The accepted value for the band gap of lead(II) carbonate (PbCO₃) is 4.4 eV.

For lead selenite (PbSeO₃), the band gap is about 3.17 eV.

Take the band gap of uranium trioxide to be approximately 2.3 eV.

The conduction band of calcium tantalum oxynitride lies 2.4 eV above its valence band.